Reported measurements

CdTe (F-43m, zincblende, direct, 300 K) by measurement -> optical gap 1.49 eV
Ag2HgSnS4 (Pmn21, wurtzite-stannite, absorption edge) by measurement -> optical gap 1.32 eV
Sb2S3 (approximate onset of intrinsic absorption, 300 K) by measurement -> optical gap 1.7 eV
Zn0.9V0.1O (P63mc, film, wurtzite, nominal composition, c-axis oriented, optical transmission) by measurement -> optical gap 3.32 eV